| formula | activation energy of diffusion [eV], experimental |
|---|---|
| Si (effective diffusion, plastically deformed Si, for Zn, 1143 to 1473 K) | 1.9 |